| composition | magnetic order, experimental |
|---|---|
| NdOs4As12 (filled skutterudite) | ferromagnetic |
| CoGeO3 (C2/c, monoclinic) | antiferromagnetic |
| Sm3Fe5O12 (garnet) | ferrimagnetic |
| Ni2MnAl (Pm-3m, B2, conical structure, quenched) | antiferromagnetic |
| FeF3 (R-3c, VF3 type, canted) | antiferromagnetic |
| FeRh (first-order transition to ferromagnetic at higher temperature) | antiferromagnetic |
| Cr5Te8 | ferromagnetic |
| Tb2Fe3Si5 (P4/mnc, Sc2Fe3Si5 type) | antiferromagnetic |
| FeWO4 (bulk phase) | antiferromagnetic |
| Gd2S3 (Pnma, α) | antiferromagnetic |
| Fe1.05Te (4.2 K) | antiferromagnetic |
| Er0.25Dy0.75 (basal plane helix) | antiferromagnetic |